The band gap in K2Cu2GeS4 amounts to approximately 2.3 eV. Another example is Ag2SrSiS4, with a band gap of about 2.08 eV.